Measured properties

composition	pressure derivative of the bulk modulus (experimental)
SnS (alpha)	5.5
S	6
LiI (Fm-3m, NaCl structure, Murnaghan fit to 45 kbar)	4.32
NaF (isothermal pressure derivative of adiabatic modulus, 298 K)	5.19
LiBr	5.6
(Mg1.66Fe0.24Ca0.02Al0.08)(Si1.94Al0.06)O6 (Pbca, orthopyroxene)	6.7
C70 (mcc, 185 K)	14
Au (isothermal, from equation-of-state fit, 300 K)	5.77
Al (adiabatic modulus, isothermal pressure derivative, 83 K)	4.771
ZnS (F-43m, sphalerite)	4.49
C (Fd-3m, diamond)	3.98
Al (isothermal, 298 K)	5.15
Mg14Si5O24 (anhydrous B)	5.5
Ne (solid, 18 K)	7
Pt (Vinet fit, 300 K)	5.3
TiS2	9.5
CsBr (Pm-3m, CsCl structure, adiabatic, dB_S/dP, 298 K)	5.71
Ni2GeO4	4.8
FeF2	4.6
BaO (6-coordinate)	5.7
As4S3 (dimorphite, isothermal)	5.5
Fe (P63/mmc, hcp, Birch-Murnaghan EoS fit, extrapolated to zero pressure, 298 K)	6
RbBr (Fm-3m, NaCl structure)	5.59
Mn	6.6